Reported measurements

When NiAs2 (Pbca, at 640 nm, pararammelsbergite, R2 of anisotropic section) is measured, the reflectance is 60.3 %.
When Ir (at 10490 nm) is measured, the reflectance is 95.8 %.
When Mn0.99Fe0.01S (Fm-3m, at 546 nm, alabandite) is measured, the reflectance is 23.2 %.
Researchers measured PbAgSb3S6 (at 400 nm, R1, minimum polarisation) and found that its reflectance is 39.2 %.
When Ag8SbTe2S3 (at 400 nm, benleonardite, R2, polished section, As-bearing natural sample) is measured, the reflectance is 36.8 %.
When PtAs2 (at 540 nm, sperrylite) is measured, the reflectance is 55.5 %.
Researchers measured FeSbS (at 370 nm, gudmundite, mean over grains, unpolarised light, in air) and found that its reflectance is 46.4 %.
Researchers measured NiSe (at 400 nm, mäkinenite, R1, polished section) and found that its reflectance is 24 %.
When CaF2 (at 52000 nm, fluorite, residual-ray band) is measured, the reflectance is 30 %.
When Cu2Pd3Se4 (P21/c, at 546 nm, jagueite, R2, in air) is measured, the reflectance is 51.8 %.
Researchers measured AgFe2S3 (Pmmn, at 640 nm, argentopyrite, R1, lower reflectance of anisotropic section) and found that its reflectance is 30 %.
Researchers measured Pd2As (P2/m, at 400 nm, palladoarsenide, R1, polished section) and found that its reflectance is 44.2 %.
Researchers measured Fe0.898S (at 546 nm, pyrrhotite, 47.3 at. % metals, in the basal plane) and found that its reflectance is 34.7 %.
Researchers measured Ta (at 7000 nm, approximate) and found that its reflectance is 94 %.
When Cr (at 10870 nm, polished, hemispherical, 298 K) is measured, the reflectance is 95 %.
Researchers measured InSb (at 619.9 nm, calculated from measured dielectric constants) and found that its reflectance is 44.3 %.
When Co (at 1000 nm) is measured, the reflectance is 67 %.
Researchers measured ZnS (at 45000 nm, constant beyond this wavelength) and found that its reflectance is 23 %.
Researchers measured Pb3Bi2S6 (at 589 nm, xilingolite, R2, higher of two polarised values) and found that its reflectance is 43.8 %.
When Co3S4 (Fd-3m, at 1000 nm, linnaeite, mean value, unpolarised, in air) is measured, the reflectance is 57.6 %.
Researchers measured Cu (film, at 800 nm) and found that its reflectance is 98.1 %.
When PbS (at 420 nm, galena) is measured, the reflectance is 50 %.
Researchers measured Au (film, at 500 nm, evaporated) and found that its reflectance is 47.7 %.
When Fe (at 190.7 nm) is measured, the reflectance is 35.8 %.